The conduction band of molybdenum(IV) selenide lies 1.1 eV above its valence band. Lanthanum molybdenum sulfide (LaMo6S8) is a metallic conductor, and has no band gap.